Values from experiment

As measured, Ca2Al2SiO7 (gehlenite, 298.15 K) is found to have a formation enthalpy of -3981.7 kJ/mol.
V2O3 was studied experimentally, and its formation enthalpy equals -1228 kJ/mol.
As measured, CaCl2 (298 K) is found to have a formation enthalpy of -796 kJ/mol.
HBO2 (P-43n, cubic, HBO2-I, 298.15 K) was studied experimentally, and its formation enthalpy equals -802.8 kJ/mol.
HgO (powder, yellow, finely divided precipitate) was studied experimentally, and its formation enthalpy equals -90.52 kJ/mol.
As measured, Cd3H2(SeO3)4 (approximate, derived from dissolution enthalpy, 298 K) is found to have a formation enthalpy of -2305.6 kJ/mol.
As measured, Na5Pb2 (298 K) is found to have a formation enthalpy of -143 kJ/mol.
As measured, Rb2S (298 K) is found to have a formation enthalpy of -348.3 kJ/mol.
PbCrO4 (298 K) was studied experimentally, and its formation enthalpy equals -931 kJ/mol.
As measured, BaCl2(H2O) (Pnma, 298 K) is found to have a formation enthalpy of -1164 kJ/mol.
FeWO4 (monoclinic, 298 K) was studied experimentally, and its formation enthalpy equals -1182.8 kJ/mol.
CoO (rock-salt, 298 K) was studied experimentally, and its formation enthalpy equals -239 kJ/mol.
As measured, CrN (face centred cubic) is found to have a formation enthalpy of -125 kJ/mol.
TiN (Fm-3m) was studied experimentally, and its formation enthalpy equals -334 kJ/mol.
As measured, LiF (298 K) is found to have a formation enthalpy of -613.4 kJ/mol.
FeSiO3 (ferrosilite, 298 K) was studied experimentally, and its formation enthalpy equals -1194 kJ/mol.
Fe2Si was studied experimentally, and its formation enthalpy equals -77.9 kJ/mol.
(NH4)2SO4 (298.15 K) was studied experimentally, and its formation enthalpy equals -1181 kJ/mol.
As measured, CaCO3 (polymorph not named, listed separately from calcite, 298 K) is found to have a formation enthalpy of -1207.1 kJ/mol.
As measured, InSe (298.15 K) is found to have a formation enthalpy of -118 kJ/mol.
As measured, KCN (298 K) is found to have a formation enthalpy of -119 kJ/mol.
Fe3O4 (Fd-3m, magnetite, 298.15 K) was studied experimentally, and its formation enthalpy equals -1120.9 kJ/mol.
GeP (298.15 K) was studied experimentally, and its formation enthalpy equals -21 kJ/mol.
MgCl2 (298.15 K) was studied experimentally, and its formation enthalpy equals -642 kJ/mol.
WC (298 K) was studied experimentally, and its formation enthalpy equals -40.2 kJ/mol.
As measured, Sb4O5Cl2 (298 K) is found to have a formation enthalpy of -1451.4 kJ/mol.
SiO2 (coesite, 298 K) was studied experimentally, and its formation enthalpy equals -906.31 kJ/mol.
As measured, CrO3 (Ama2, 298 K) is found to have a formation enthalpy of -594.5 kJ/mol.
KAlSi1.81O5.62(H2O)1.69 (merlinoite, 298.15 K) was studied experimentally, and its formation enthalpy equals -3359.3 kJ/mol.
Pd2F6 (298.15 K) was studied experimentally, and its formation enthalpy equals -967.4 kJ/mol.
As measured, LaNiCu4 (P6/mmm, CaCu5 type, 298 K) is found to have a formation enthalpy of -93.3 kJ/mol.
MnBr2 (298 K) was studied experimentally, and its formation enthalpy equals -387.4 kJ/mol.